Measured properties

By experiment, one obtains for PbS (Fm-3m, rock-salt, for Ni, 473 to 773 K) an activation energy of diffusion of 22 kcal/mol.